Experimental results

Researchers measured TiC (ceramic, hot-pressed) and found that its microindentation hardness is 3200 kgf/mm².
Researchers measured HfC0.71 (load 50 g) and found that its microindentation hardness is 2000 kgf/mm².
When Mo2B5 (hexagonal) is measured, the microindentation hardness is 3000 kgf/mm².
When USi3 (cubic) is measured, the microindentation hardness is 445 kgf/mm².
When CuTlSe2 (I-42d, polycrystal, chalcopyrite) is measured, the microindentation hardness is 90 kgf/mm².
When Y2O3 (film, deposited at 538 °C, grain size 21 um, 298 K) is measured, the microindentation hardness is 360 kgf/mm².
When ZnGeAs2 is measured, the microindentation hardness is 700 kgf/mm².
Researchers measured MoB (α, tetragonal) and found that its microindentation hardness is 2500 kgf/mm².
Researchers measured SrB6 (cubic) and found that its microindentation hardness is 2900 kgf/mm².
When PrSi2 is measured, the microindentation hardness is 875 kgf/mm².
Researchers measured BeO (hexagonal) and found that its microindentation hardness is 1500 kgf/mm².
When Mo3Si (Pm-3n, cubic) is measured, the microindentation hardness is 1310 kgf/mm².
Researchers measured Fe2Ti and found that its microindentation hardness is 850 kgf/mm².
When SrB6 (Pm-3m, CaB6 type) is measured, the microindentation hardness is 2920 kgf/mm².
Researchers measured Cr7C3 (50-200 g load) and found that its microindentation hardness is 1600 kgf/mm².
When UAl2 (50 g load, 15 s) is measured, the microindentation hardness is 630 kgf/mm².
When ZrN (powder, cubic, combustion-synthesized powder) is measured, the microindentation hardness is 1570 kgf/mm².
When Bi2Ti4O11 is measured, the microindentation hardness is 758 kgf/mm².
Researchers measured HfC (cubic) and found that its microindentation hardness is 2913 kgf/mm².
Researchers measured InSb (zinc blende, 20 g load) and found that its microindentation hardness is 225 kgf/mm².
Researchers measured RhBi (10 g load, mean value) and found that its microindentation hardness is 410 kgf/mm².
When Au0.44In0.44Sb0.12 (Sb-saturated AuIn solid solution) is measured, the microindentation hardness is 250 kgf/mm².
Researchers measured VN0.74 (Fm-3m, B1, 50 g load) and found that its microindentation hardness is 1520 kgf/mm².
When B (R-3m, β-rhombohedral, 200 g load) is measured, the microindentation hardness is 3500 kgf/mm².
When TiSi2 (Fddd, ceramic, C54, 100 g load, hot-pressed) is measured, the microindentation hardness is 870 kgf/mm².
Researchers measured Ge0.903Si0.097 (polycrystal, equilibrium sample, composition converted from wt.%) and found that its microindentation hardness is 761 kgf/mm².
Researchers measured CeS ((100) face, 50 g load, cleavage plane) and found that its microindentation hardness is 180 kgf/mm².
When MoB2 (100 g load) is measured, the microindentation hardness is 1380 kgf/mm².
When MgO (rocksalt, 300 K) is measured, the microindentation hardness is 845 kgf/mm².
When Sc5Si3 (load 50-100 g) is measured, the microindentation hardness is 973 kgf/mm².
When Co2B (50 g load) is measured, the microindentation hardness is 1150 kgf/mm².
Researchers measured NbB2 (P6/mmm, AlB2 type) and found that its microindentation hardness is 2600 kgf/mm².